Bi2Sr2CaCu2O8 (film, 2212, zero resistance, ultrathin film averaging 3.5 nm) | lab-measured | superconducting temperature 64 K
HgBa2CuO4 (oxygen-excess, HgBa2CuO4+delta) | lab-measured | superconducting temperature 94 K
HgBa2Ca2Cu3O8 (Hg-1223) | lab-measured | superconducting temperature 135 K
HgBa2Ca4Cu5O12 (Hg-1245, ideal formula) | lab-measured | superconducting temperature 108 K
TaS2 (2H, surface layer on bulk 1T-TaS2 formed by vacuum annealing, enhanced over bulk 2H) | lab-measured | superconducting temperature 2.1 K
Mo0.9Hf0.1B2.5 (P6/mmm, AlB2 type) | lab-measured | superconducting temperature 8.7 K
RhBi (P63/mmc, NiAs type) | lab-measured | superconducting temperature 2 K
TlBa2Y0.7Ca0.3Cu2O7 (ceramic, 1212, zero resistance, nominal composition) | lab-measured | superconducting temperature 35 K
Ti0.33Zr0.67 (P63/mmc, A3) | lab-measured | superconducting temperature 1.4 K
YBa2Cu3O7 (film, c-axis film on (100) MgO) | lab-measured | superconducting temperature 88 K
Ti65Nb25V10 (polycrystal, homogenized 1400 C and quenched) | lab-measured | superconducting temperature 8 K
DyBa2Cu3O7 (orthorhombic Y123 type, oxygen content 7-x) | lab-measured | superconducting temperature 93 K
Rb3C60 | lab-measured | superconducting temperature 29 K
YbGa1.15Si0.85 (P6/mmm, polycrystal, AlB2 type, onset, 90% of resistivity at 3 K, zero field) | lab-measured | superconducting temperature 2.5 K
Mo2C (orthorhombic) | lab-measured | superconducting temperature 4 K
Rb2CsC60 (fullerene) | lab-measured | superconducting temperature 31 K
Cu1.8Mo6S8 (polycrystal) | lab-measured | superconducting temperature 10 K
Nb0.929Ga0.071 (Nb-base solid solution, 5.4 wt.% Ga) | lab-measured | superconducting temperature 7 K
HgBa2Ca4Cu5O12 (Hg-1245) | lab-measured | superconducting temperature 108 K
Mo0.8Ru0.2 (amorphous, film) | lab-measured | superconducting temperature 9.5 K
Nb0.756Al0.244 (Pm-3n, A15, annealed, 50% of transition) | lab-measured | superconducting temperature 18 K
Tl2Ba2CaCu2O8 (tetragonal) | lab-measured | superconducting temperature 99 K
TlBa2CaCu2O7 (Tl-1212, optimally doped, nominal oxygen content) | lab-measured | superconducting temperature 103 K
DyBa2Cu3O7 (approximate) | lab-measured | superconducting temperature 90 K